Experimental results

Measurements on SiO2 (amorphous, fibre) yield a Young's modulus of 75 GPa. Measurements on Pb(NbO3)2 (ceramic, 298 K) yield a Young's modulus of 29 GPa. Measurements on BN (monolayer, hexagonal, in the basal plane) yield a Young's modulus of 865 GPa. By experiment, one obtains for CrN (film) a Young's modulus of 237 GPa. By experiment, one obtains for Al12Mg17 (β, β precipitate in AZ61 alloy, 4 mN load) a Young's modulus of 75.8 GPa. Measurements on Si3N4 (ceramic, hot-pressed) yield a Young's modulus of 304 GPa. By experiment, one obtains for NbBe12 (tetragonal, 1783 K) a Young's modulus of 68.9 GPa. Measurements on Si (along [001], 300 K) yield a Young's modulus of 130 GPa. By experiment, one obtains for Al (Fm-3m, fcc) a Young's modulus of 67.5 GPa. By experiment, one obtains for Al a Young's modulus of 67.6 GPa. Measurements on Pt (annealed, 1173 K) yield a Young's modulus of 132.7 GPa. By experiment, one obtains for MgAl2O4 (ceramic) a Young's modulus of 250 GPa. By experiment, one obtains for Fe (quasi-isotropic, 298 K) a Young's modulus of 205.87 GPa. Measurements on W (Im-3m, bcc) yield a Young's modulus of 393 GPa. By experiment, one obtains for Al2O3 (ceramic, sintered) a Young's modulus of 386 GPa. Measurements on Au yield a Young's modulus of 80 GPa.